Laboratory data

- MnSeO4 (Pnma, β, ZnSO4 type): magnetic order (lab-measured) antiferromagnetic
- CoPd (P4/mmm, film, L1_0): magnetic order (lab-measured) ferromagnetic
- CeAl2Ga2 (I4/mmm, ThCr2Si2 type): magnetic order (lab-measured) antiferromagnetic
- SmPdSn (Pnma, TiNiSi type): magnetic order (lab-measured) antiferromagnetic
- Eu3Fe5O12 (polycrystal, garnet): magnetic order (lab-measured) ferrimagnetic
- FeF3 (Fd-3m, powder, pyrochlore, noncollinear, spins along cubic [111] directions): magnetic order (lab-measured) antiferromagnetic
- Ca3Co1.8Fe0.2O6 (R-3c, powder, amplitude-modulated or partially disordered, zero net moment): magnetic order (lab-measured) antiferromagnetic
- UPdSn (P63/mmc, CaIn2 type): magnetic order (lab-measured) antiferromagnetic
- Mn3GaN (spin-glass behaviour below 160 K): magnetic order (lab-measured) antiferromagnetic
- EuSe (zero field): magnetic order (lab-measured) antiferromagnetic
- Y3Fe4.25Ga0.75O12 (Ia-3d, garnet): magnetic order (lab-measured) ferrimagnetic
- Gd2NiGe3 (P6/mmm, polycrystal, AlB2-derived hexagonal): magnetic order (lab-measured) antiferromagnetic
- BaFe2As2 (ThCr2Si2 type): magnetic order (lab-measured) antiferromagnetic
- Sm2Co7B3: magnetic order (lab-measured) ferromagnetic
- GdBi (second kind ordering): magnetic order (lab-measured) antiferromagnetic
- Nd0.7Sr0.3MnO3 (perovskite, metallic): magnetic order (lab-measured) ferromagnetic